Measurements on In0.53Ga0.47As (approximate, summary of experiments, with In0.52Al0.48As) yield a size of the valence band offset of 200 meV.
Measurements on ZnSe (type I, with Zn0.77Mn0.23Se) yield a size of the valence band offset of 20 meV.